{"formula": "MoS2", "source": "lab-measured", "density [g/cm³]": 4.92}
{"formula": "Mg (polycrystal, 98.5% purity, extruded, 0.13% porosity)", "source": "lab-measured", "density [g/cm³]": 1.74}
{"formula": "Pb8Al4Si8O20(SO4)2(CO3)4(OH)8 (kegelite, from X-ray cell)", "source": "lab-measured", "density [g/cm³]": 4.76}
{"formula": "B", "source": "lab-measured", "density [g/cm³]": 2.37}
{"formula": "W (bulk)", "source": "lab-measured", "density [g/cm³]": 19.3}
{"formula": "Fe (native iron, cubic)", "source": "lab-measured", "density [g/cm³]": 7.88}
{"formula": "Mg2B6O11(H2O)15 (P21/c, inderite, calculated from X-ray cell)", "source": "lab-measured", "density [g/cm³]": 1.76}
{"formula": "NaB5O8(H2O)5 (sborgite, monoclinic, given as specific gravity)", "source": "lab-measured", "density [g/cm³]": 1.713}
{"formula": "MnBr2 (hexagonal)", "source": "lab-measured", "density [g/cm³]": 4.39}
{"formula": "W (293 K)", "source": "lab-measured", "density [g/cm³]": 19.3}
{"formula": "Bi12SiO20 (I23, sillenite)", "source": "lab-measured", "density [g/cm³]": 9.3}
{"formula": "TiC (whisker)", "source": "lab-measured", "density [g/cm³]": 4.9}